Laboratory data

| compound | static permittivity, experimental |
|---|---|
| SiO2 (amorphous, at 1 MHz, quartz glass) | 3.78 |